Values from experiment

## Rb (sublimation enthalpy at 298 K, 298 K)
Lab-measured results
cohesive energy: 86 kJ/mol

## Rb (enthalpy of atomisation)
Lab-measured results
cohesive energy: 80.9 kJ/mol

## Ho (atomisation enthalpy at 298 K, 298 K)
Lab-measured results
cohesive energy: 301 kJ/mol

## Mo (0 K)
Lab-measured results
cohesive energy: 656 kJ/mol

## Mg (enthalpy of atomisation)
Lab-measured results
cohesive energy: 147.1 kJ/mol

## Pt (enthalpy of atomization at 298 K, 298 K)
Lab-measured results
cohesive energy: 566 kJ/mol

## Ba (standard enthalpy of atomisation at 298 K, 298 K)
Lab-measured results
cohesive energy: 176 kJ/mol

## Sc (atomisation enthalpy at 298 K, from standard state, 298 K)
Lab-measured results
cohesive energy: 381.6 kJ/mol